Reported measurements

composition, source, refractive index
"RbI (Fm-3m, at 589 nm, NaCl structure, 298 K)", experimental, 1.6474
"SiO2 (amorphous, at 794.8 nm, fused quartz, relative to air, 288 K)", experimental, 1.4534
"NiPu(NO3)6(H2O)8 (at 589 nm, least principal value)", experimental, 1.55
"AgCl (Fm-3m, at 589 nm, chlorargyrite)", experimental, 2.07
"BeAl2O4 (at 589 nm, chrysoberyl, greatest principal value)", experimental, 1.76
"S (at 527 nm, orthorhombic (rhombic), greatest principal value)", experimental, 2.2588
"Zr0.8Y0.2O1.9 (film, visible range, approximate, packing density about 0.90)", experimental, 1.93
"Co3(AsO4)2(H2O)8 (at 589 nm, monoclinic, least principal value)", experimental, 1.626